Values from experiment

KAu(CN)2 (298 K) | lab-measured | density 3.452 g/cm³